Q: What static permittivity has been measured for Sr0.48Ba0.52Nb2O6 (at 1 kHz, 298 K)?
A: 380.

Task: give the experimental result for Sr2Nb2O7 (at 1 kHz, along a, 298 K).
Answer: static permittivity 75

Q: What static permittivity has been measured for Ga2O3 (β, along a, 298 K)?
A: 12.7.

Task: give the experimental result for LiTaO3 (R3c, congruent composition, constant strain (clamped), along c).
Answer: static permittivity 41

Task: give the experimental result for SrBi4Ti4O15 (ceramic, at 1 kHz).
Answer: static permittivity 152

Q: What static permittivity has been measured for Zn1.6Ti0.12Zr0.48Fe0.8O4 (β)?
A: 35.

Q: What static permittivity has been measured for Ta2O5 (film, 16 nm film)?
A: 15.

Q: What static permittivity has been measured for TiO2 (P42/mnm, rutile, along c)?
A: 157.34.

Task: give the experimental result for Si3N4 (amorphous, film, at 10-100 MHz).
Answer: static permittivity 7.4

Task: give the experimental result for Y2O2S (approximate).
Answer: static permittivity 18

Task: give the experimental result for CuI (ZnS structure).
Answer: static permittivity 6.5

Q: What static permittivity has been measured for SiO2 (amorphous, fused silica, 293 K)?
A: 4.

Q: What static permittivity has been measured for SrTiO3 (ceramic, approximate, near 0 K)?
A: 20000.

Task: give the experimental result for GaSb (at THz frequencies).
Answer: static permittivity 15.7

Q: What static permittivity has been measured for Ca4.35Mg0.65Nb2TiO12 (ceramic, microwave frequency (about 4 GHz))?
A: 41.

Q: What static permittivity has been measured for YCa4O(BO3)3 (component 22, approximate, along b, 298 K)?
A: 12.

Q: What static permittivity has been measured for Al2SiO4F2 (topaz, at 75 cm wavelength, along a)?
A: 6.65.

Task: give the experimental result for Pb(Mg0.3333Nb0.6667)0.67Ti0.33O3 (rhombohedral perovskite, 3m, single-domain, constant stress, along polarization, along c, 298 K).
Answer: static permittivity 640

Q: What static permittivity has been measured for RbIn(SO4)2?
A: 6.85.

Task: give the experimental result for Sr2LaLiTa2O9 (ceramic, microwave frequency).
Answer: static permittivity 25

Q: What static permittivity has been measured for BeO (ceramic, at 1 MHz, 99.5% purity, 298 K)?
A: 6.7.

Q: What static permittivity has been measured for NiI2 (in the basal plane)?
A: 8.

Q: What static permittivity has been measured for NaCl (Fm-3m, rock salt)?
A: 6.1.

Q: What static permittivity has been measured for SiO (at 1 kHz, 298 K)?
A: 5.8.

Q: What static permittivity has been measured for RbHSO4 (tensor component 22, at 100 kHz, along b, 298 K)?
A: 8.

Task: give the experimental result for Si (table mostly at 300 K).
Answer: static permittivity 11.7

Task: give the experimental result for Y3Fe5O12 (Ia-3d, ceramic, garnet, microwave frequency, commercial material).
Answer: static permittivity 15

Q: What static permittivity has been measured for CdBr2 (at 500 kHz, 293 K)?
A: 8.6.

Task: give the experimental result for LiNbO3 (film, polycrystalline, random orientation, RF magnetron sputtered on n-Si).
Answer: static permittivity 29

Q: What static permittivity has been measured for Bi4Ti2.9Nb0.05Ta0.05O12 (ceramic, at 100 kHz, 298 K)?
A: 180.

Task: give the experimental result for (Pb0.94Sr0.06)(Ti0.47Zr0.53)O3 (ceramic, poled, along poling axis, constant strain (clamped)).
Answer: static permittivity 635

Q: What static permittivity has been measured for Ba0.7Sr0.3TiO3 (film, 40 nm film, MOCVD, Pt electrodes)?
A: 450.